Measured properties

LuGaZn6O9 (P63/mmc, (1,6)-type) | experimental | unit cell a = 3.313 Å, c = 42.8 Å
KSc(MoO4)2 (P-3m1) | experimental | unit cell a = 5.774 Å, c = 7.219 Å
ThSiO4 (β, monazite type (huttonite), natural mineral) | experimental | unit cell a = 6.8 Å, b = 6.96 Å, c = 6.54 Å
V2TiO5 (berdesinskiite) | experimental | unit cell a = 10.11 Å, b = 5.084 Å, c = 7.03 Å
ZnO (bulk, strain-free) | experimental | unit cell c = 5.206 Å
BaCuF4 (BaZnF4 type) | experimental | unit cell a = 5.551 Å, b = 13.972 Å, c = 4.476 Å
Nb2SnC (P63/mmc, Cr2AlC type) | experimental | unit cell c = 13.77 Å
AgPbSbS3 (freieslebenite, monoclinic) | experimental | unit cell c = 5.94 Å
BaB6 (Pm-3m, CaB6 type) | experimental | unit cell a = 4.29 Å
CeNi9In2 (YNi9In2 type) | experimental | unit cell a = 8.25 Å, c = 4.851 Å
Ba3WO6 (J2_1 type, pseudocubic face-centred cell) | experimental | unit cell a = 8.605 Å
Cs3Ti2Br9 (hexagonal) | experimental | unit cell a = 7.58 Å, c = 18.51 Å
P3N3Cl5Br | experimental | unit cell a = 14.24 Å, b = 6.28 Å, c = 13 Å
K2MnF6 (powder, hexagonal) | experimental | unit cell a = 5.7 Å
Sr10(SiO4)2(PO4)2(SO4)2F2 (hexagonal) | experimental | unit cell a = 9.787 Å, c = 7.33 Å
Pt5GaP (tetragonal) | experimental | unit cell a = 3.897 Å, c = 6.651 Å